Experimental results

Pt (1073 K) by measurement -> linear thermal expansion coefficient 10 10⁻⁶/K
MnSiO3 (pyroxmangite, along c, 297 to 1073 K) by measurement -> linear thermal expansion coefficient 6.7 10⁻⁶/K
NaI (Fm-3m, NaCl type) by measurement -> linear thermal expansion coefficient 47 10⁻⁶/K
SiO2 (polycrystal, cristobalite, 293 to 373 K) by measurement -> linear thermal expansion coefficient 12.5 10⁻⁶/K
Ti0.884Zr0.116 (well-annealed alloy, provisional value, 293 K) by measurement -> linear thermal expansion coefficient 8.3 10⁻⁶/K
V (Im-3m, bcc, 286 to 1373 K) by measurement -> linear thermal expansion coefficient 10.9 10⁻⁶/K
W (273 to 373 K) by measurement -> linear thermal expansion coefficient 3.96 10⁻⁶/K
In (273 to 373 K) by measurement -> linear thermal expansion coefficient 30 10⁻⁶/K
ZnS (polycrystal, hot-pressed, 200 K) by measurement -> linear thermal expansion coefficient 5.26 10⁻⁶/K
SnO2 (P42/mnm, cassiterite, in the basal plane, 313 K) by measurement -> linear thermal expansion coefficient 3.21 10⁻⁶/K
Be (mean from 0 °C, 273.15 to 373.15 K) by measurement -> linear thermal expansion coefficient 12.3 10⁻⁶/K
Pb (273 to 593 K) by measurement -> linear thermal expansion coefficient 33 10⁻⁶/K
GdTaO4 (fergusonite, along c) by measurement -> linear thermal expansion coefficient 13.4 10⁻⁶/K
As2S3 (amorphous, glass) by measurement -> linear thermal expansion coefficient 26.1 10⁻⁶/K
Pu (Fddd, γ) by measurement -> linear thermal expansion coefficient 34.7 10⁻⁶/K
Te (γ-Se type) by measurement -> linear thermal expansion coefficient 18.2 10⁻⁶/K
Ir0.748Os0.252 (polycrystal, 443 K) by measurement -> linear thermal expansion coefficient 6.34 10⁻⁶/K
SrF2 (100 K) by measurement -> linear thermal expansion coefficient 8.5 10⁻⁶/K
Al2O3 (ceramic, 99.5% alumina, bulk density 3.85 g/cm3, 373 to 973 K) by measurement -> linear thermal expansion coefficient 8.1 10⁻⁶/K
B2O3 (amorphous, 293 to 573 K) by measurement -> linear thermal expansion coefficient 16.16 10⁻⁶/K
LaPO4 (monazite, 1273 K) by measurement -> linear thermal expansion coefficient 10.5 10⁻⁶/K
Hg (solid, 195 to 235 K) by measurement -> linear thermal expansion coefficient 41 10⁻⁶/K
Fe3Al2(SiO4)3 (Ia-3d, almandite garnet, 313 K) by measurement -> linear thermal expansion coefficient 8.37 10⁻⁶/K
GaP (400 K) by measurement -> linear thermal expansion coefficient 5.7 10⁻⁶/K